[measured] Mo (Im-3m, bcc): Young's modulus = 344.7 GPa
[measured] SiC (ceramic, armour-grade tile, density 3.152 g/cm3): Young's modulus = 420 GPa
[measured] SiO2 (amorphous, fused quartz): Young's modulus = 70 GPa
[measured] Ta (film, thin coating, possibly lowered by substrate influence): Young's modulus = 127 GPa